Bandgap
- Cu2BaSnSe3S: 1.55 eV
- BaOs4P12: 0 eV
- Ag2BaGeS4: 2.12 eV
- BaBi2Nb2O9: 3.3 eV